Reported measurements

According to lab measurements, Cd (polycrystal, hexagonal) has a Young's modulus of 59.9 GPa.

According to lab measurements, Cu0.903Zn0.097 (polycrystal, 90 Cu, 10 Zn by weight, as hot-rolled) has a Young's modulus of 117 GPa.

According to lab measurements, Al2O3 (R-3c, polycrystal, α, continuous fibre, 99.5% Al2O3, 0.5% MgO) has a Young's modulus of 380 GPa.

In the laboratory, Si3N4 (ceramic, pressureless sintered, density 3.20 g/cm3) shows a Young's modulus of 270 GPa.

In the laboratory, Hg (solid, 83 K) shows a Young's modulus of 27.4 GPa.

In the laboratory, W (maximum and minimum over crystal directions equal, 298 K) shows a Young's modulus of 384.6 GPa.

In the laboratory, Mg (commercially pure) shows a Young's modulus of 44 GPa.

According to lab measurements, Cu (polycrystal, recrystallised high-purity copper, 293 K) has a Young's modulus of 133 GPa.

In the laboratory, Fe shows a Young's modulus of 216.9 GPa.

In the laboratory, Fe (99.9+% purity) shows a Young's modulus of 197 GPa.

According to lab measurements, ZrO2 (773 K) has a Young's modulus of 152 GPa.

According to lab measurements, TiB2 (ceramic, hot-pressed) has a Young's modulus of 555 GPa.